Laboratory data

compound	heat capacity (experimental) [J/(mol K)]
Eu (bcc)	25.8
Sm (rhombohedral, 298.15 K)	28.28
NaBr (298 K)	51.4
UO3 (298 K)	81.7
Ni (273 to 373 K)	26.82
AgBr (Fm-3m, rock-salt, 298 K)	54.6
Cu0.656Zn0.344 (yellow brass, 298 K)	24
UO2(NO3)2(H2O)2 (298.15 K)	278
As2O5 (298.15 K)	115.9
Fe3O4 (magnetite, 300 K)	152.15
Bi2S3 (298 K)	122.06
Ag (normal conditions)	24.8
Cu (average value for solid)	24.8
CaWO4 (tetragonal)	110
Si (mean over 0-100 C, 273 to 373 K)	19.1
Mn (mean over 0-100 C, 273 to 373 K)	26.4
GaSb (cubic, 298 K)	48.6
HfBr4 (298.15 K)	127.6
CaCr2O4 (298 K)	146.65
Al	26
Eu (298 K)	26.82
RbI (298.15 K)	52.6
Cu (Fm-3m, fcc, 293 K)	24.46
CaCO3 (calcite, 298.15 K)	82.99
LiOH (298 K)	49.6
Na2B6O10 (298.15 K)	243.51
Na (bcc, 293 K)	28.05
NaAlSi3O8 (albite, 298 K)	203
GeO2 (P42/mnm, rutile, 293 K)	50.4
NaCl (273 to 373 K)	52.36
CrS (C2/c, monoclinic, 298 K)	46.78
MoO2 (296 K)	55.83